composition, source, density [g/cm³]
SbI3, measured, 4.9
PbWO4 (stolzite), measured, 8.3
HgNO3(H2O)1 (given as specific gravity), measured, 4.8
"MgAlPO5 (α, monoclinic, calculated from X-ray cell, 298 K)", measured, 2.7
"CuAs2 (P21/c, paxite, calculated from X-ray cell)", measured, 6
"AgCd2GaS4 (orthorhombic, from X-ray cell)", measured, 4.8
KBa2I5 (Eu2+-doped), measured, 4.5
"CaF2 (fluorite, 288 to 293 K)", measured, 3.1
"Yb2Si2O7 (C2/m, keiviite-(Yb), thortveitite type, natural mineral, some Y substitution)", measured, 6
Be (theoretical full density), measured, 1.8
Bi (298 K), measured, 9.8
"LiGaO2 (orthorhombic, class 2mm)", measured, 4.2